Ba0.8Na0.4Nb2O6 (tungsten bronze, maximum value) by measurement -> spontaneous polarisation 40 μC/cm²